Experimental results

By experiment, one obtains for Sn (I41/amd, white tin, for Zn) a diffusion prefactor D0 of 0.0059 cm²/s.
Measurements on Fe (carburization, for C, 1073 to 1373 K) yield a diffusion prefactor D0 of 0.0167 cm²/s.
By experiment, one obtains for Ir0.9W0.1 (β, interdiffusion; nonlinear Arrhenius plot, highest temperatures only, for Ir) a diffusion prefactor D0 of 1100 cm²/s.
Measurements on SiO2 (amorphous, for H2) yield a diffusion prefactor D0 of 0.00095 cm²/s.
Measurements on Nb (polycrystal, for Ru, 2026 to 2342 K) yield a diffusion prefactor D0 of 29.3 cm²/s.
Measurements on Ti (Im-3m, β (bcc), for O) yield a diffusion prefactor D0 of 0.083 cm²/s.
Measurements on Fe (dilute, for S, 1184 to 1665 K) yield a diffusion prefactor D0 of 0.412 cm²/s.
Measurements on Cu0.99Zn0.01 (chemical diffusion, for Zn, 1053 to 1188 K) yield a diffusion prefactor D0 of 0.056 cm²/s.
By experiment, one obtains for Cu (for Au, 1023 to 1273 K) a diffusion prefactor D0 of 0.17 cm²/s.
Measurements on CaSiO3 (for Ca) yield a diffusion prefactor D0 of 70000 cm²/s.
By experiment, one obtains for Cu (volume diffusion, for Ag, 973 to 1173 K) a diffusion prefactor D0 of 0.046 cm²/s.
By experiment, one obtains for Cu (electrolytic copper, for H, 543 to 923 K) a diffusion prefactor D0 of 0.011 cm²/s.
By experiment, one obtains for La (polycrystal, β, for La, 933 to 1113 K) a diffusion prefactor D0 of 1.5 cm²/s.
By experiment, one obtains for Ni (for Cu, 1080 to 1613 K) a diffusion prefactor D0 of 0.61 cm²/s.
By experiment, one obtains for Fe0.9Ni0.1 (γ, chemical interdiffusion, for Ni, 1273 to 1563 K) a diffusion prefactor D0 of 5.3 cm²/s.
Measurements on Li (divacancy term of two-exponential fit, for Li) yield a diffusion prefactor D0 of 9.5 cm²/s.
Measurements on PbS (stoichiometric, intrinsic, for Pb, 773 to 1073 K) yield a diffusion prefactor D0 of 8.5e-05 cm²/s.
Measurements on V (for Fe, 1473 to 1823 K) yield a diffusion prefactor D0 of 2.5 cm²/s.
Measurements on MgO (for Ni, 1773 to 1973 K) yield a diffusion prefactor D0 of 1.3e-06 cm²/s.
By experiment, one obtains for Si (interstitial diffusion, fit to combined high- and low-temperature data, for Fe, 293 to 1473 K) a diffusion prefactor D0 of 0.0013 cm²/s.
Measurements on Ti (P63/mmc, α, for C) yield a diffusion prefactor D0 of 5.6 cm²/s.
Measurements on Ni0.892Co0.108 (for Co, 1436 to 1666 K) yield a diffusion prefactor D0 of 0.66 cm²/s.
Measurements on Ti (Im-3m, β, for Ti, 1673 to 1923 K) yield a diffusion prefactor D0 of 0.03 cm²/s.
By experiment, one obtains for Ni0.506Co0.494 (for Ni, 1377 to 1620 K) a diffusion prefactor D0 of 0.25 cm²/s.